Values from experiment

compound & method & elastic constant C44 [GPa] \\
\hline
Al2O3 (trigonal (rhombohedral)) & experiment & 146.7 \\
Mg2SiO4 (forsterite, 700 K) & experiment & 61.6 \\
RbI (300 K) & experiment & 2.77 \\
HgSe (F-43m, zinc blende, 292 K) & experiment & 22.7 \\
Hg (trigonal, solid mercury) & experiment & 12.9 \\
Fe2SiO4 (fayalite, 360 K) & experiment & 31.76 \\
(Fe0.76Mg0.21Ca0.03)3Al2Si3O12 (Ia-3d, garnet) & experiment & 92.7 \\
NH4Al(SO4)2(H2O)12 & experiment & 8 \\
SrO (140 K) & experiment & 59.5 \\
KCl (isothermal, 298 K) & experiment & 6.34 \\
MgO (cubic, 298 K) & experiment & 155.8 \\
La (Fm-3m, fcc, metastable fcc phase, 298 K) & experiment & 18 \\
Fe (Im-3m, bcc, 298 K) & experiment & 116 \\
AlSb (F-43m, zinc blende, 300 K) & experiment & 40.76 \\
ZnSe (300 K) & experiment & 39.84 \\
SiO2 (α-quartz) & experiment & 58.26 \\